## Ni0.689Fe0.311 (70 wt% Ni)
Lab-measured results
density: 8.5 g/cm³

## U (β, tetragonal, 993 K)
Lab-measured results
density: 18 g/cm³

## TaN (hexagonal)
Lab-measured results
density: 14 g/cm³

## Ni81.4P18.6 (amorphous)
Lab-measured results
density: 8 g/cm³